Laboratory data

By experiment, one obtains for SiC (α) a density of 3.2 g/cm³. By experiment, one obtains for CuAl6(PO4)4(OH)8(H2O)4 (turquoise, triclinic, calculated from X-ray cell) a density of 2.9 g/cm³. By experiment, one obtains for In (printed as specific gravity) a density of 7.4 g/cm³. By experiment, one obtains for FeCl3 (given as specific gravity) a density of 2.9 g/cm³. Measurements on UB2 (hexagonal) yield a density of 13 g/cm³. By experiment, one obtains for P (violet, 298 K) a density of 2.4 g/cm³. Measurements on K2MnO3 (298 K) yield a density of 3.1 g/cm³. Measurements on S (S8 molecular solid, 298 K) yield a density of 2.1 g/cm³.